Table 9. Forbidden gap of some solids
Material	Eg (eV)
Sr₂Sb₂O₇	4.0
Sr₂Ta₂O₇	4.6